MgAl has a bandgap of 0 eV. It is a metal.

Al is a metal, with no bandgap.

V3Al is a metallic conductor, and has no bandgap.

NaAl11O17 is an insulator with a bandgap of about 6.0 eV.